Reported measurements

Q: What saturation moment per atom has been measured for CoS2 (along [110], 2 K)?
A: 0.311 μB.

Task: give the experimental result for Tb.
Answer: saturation moment per atom 9.25 μB

Task: give the experimental result for Gd2Fe14B (tetragonal R2Fe14B, 77 K).
Answer: saturation moment per atom 1.05 μB

Q: What saturation moment per atom has been measured for Zn0.8Ge0.2Ni0.4Fe1.6O4 (spinel, 298 K)?
A: 0.0671 μB.

Q: What saturation moment per atom has been measured for EuRh3B2 (ground state)?
A: 0.0933 μB.

Q: What saturation moment per atom has been measured for NpOs2 (Fd-3m, cubic Laves)?
A: 0.13 μB.

Task: give the experimental result for CuFe2O4 (Fd-3m, spinel, 0 K).
Answer: saturation moment per atom 0.186 μB

Task: give the experimental result for Tb3Fe5O12 (Ia-3d, garnet, 0 K).
Answer: saturation moment per atom 0.91 μB